KI (295 K) | experimental | volume thermal expansion coefficient 123 10⁻⁶/K